Measured properties

As measured, GaAs (acceptor, approximate, for C) is found to have a defect level above the valence band of 26 meV.